OsZrP has no band gap: it is a metal.

NbPS has no band gap: it is a metal.